[lab-measured] LaScO3 (film, orthorhombic, twinned epitaxial film on SrTiO3(100), a and b not distinguished): unit cell = a = 5.84 Å, b = 5.84 Å
[lab-measured] In2S3 (β, cation-deficient spinel type, tetragonal): unit cell = a = 7.623 Å, c = 32.36 Å
[lab-measured] Hg2F2: unit cell = a = 3.673 Å, c = 10.884 Å
[lab-measured] PaCl5: unit cell = a = 8 Å, b = 11.42 Å, c = 8.43 Å
[lab-measured] NH4NO3 (IV): unit cell = c = 4.926 Å
[lab-measured] YB12 (Fm-3m, UB12 type): unit cell = a = 7.506 Å
[lab-measured] AgI (Im-3m, cubic Im3m): unit cell = a = 5.048 Å
[lab-measured] UGeO4 (I41/a, scheelite): unit cell = a = 5.084 Å, c = 11.226 Å
[lab-measured] Pb2Cl2CO3 (P4/mbm, phosgenite): unit cell = a = 8.16 Å, c = 8.883 Å
[lab-measured] Ba3GeTeS4 (orthorhombic): unit cell = a = 6.858 Å, b = 16.207 Å, c = 9.624 Å
[lab-measured] Ca3SiO5 (monoclinic M I, pseudo-orthohexagonal axes, 1258 K): unit cell = a = 12.332 Å, b = 7.142 Å, c = 25.42 Å
[lab-measured] Ba2SiO4 (orthorhombic): unit cell = a = 5.811 Å
[lab-measured] Bi2Ca2Sr6(PO4)6O2 (P63/m, apatite): unit cell = a = 9.669 Å, c = 7.209 Å
[lab-measured] Ba3Te2O9 (P63/mmc, powder): unit cell = a = 5.86 Å, c = 14.304 Å
[lab-measured] CuLi2N (C32 type (approximately), approximate composition): unit cell = a = 3.68 Å, c = 3.77 Å
[lab-measured] Mg2PdO4 (Fd-3m, spinel, stoichiometry inferred, not confirmed): unit cell = a = 8.501 Å
[lab-measured] YBa2Cu3O6 (P4/mmm, tetragonal): unit cell = a = 3.854 Å, c = 11.818 Å
[lab-measured] MgPSe3 (R3, FePSe3 type): unit cell = a = 6.39 Å, c = 20.12 Å
[lab-measured] Ba5(PO4)3(OH) (P63/m, apatite): unit cell = a = 10.19 Å, c = 7.7 Å
[lab-measured] Zn3V4(PO4)6: unit cell = a = 6.349 Å, b = 7.869 Å, c = 9.324 Å
[lab-measured] DyCu2In (Fm-3m, MnCu2Al type): unit cell = a = 6.593 Å
[lab-measured] Mn58Ga42 (P4/mmm, film, L1_0, MBE film on GaN (0001)): unit cell = a = 3.886 Å, c = 3.699 Å
[lab-measured] Ba2Hg (Ba2Cd type): unit cell = a = 4.2 Å, c = 15.19 Å
[lab-measured] Pb(Fe3(OH)6(SO4)2)2 (R-3m, plumbojarosite): unit cell = a = 7.306 Å, c = 33.675 Å